Reported measurements

SrSi2 (congruent) | lab-measured | melting point 1150 °C
V2O3 (R-3c, Fe2O3 type) | lab-measured | melting point 1970 °C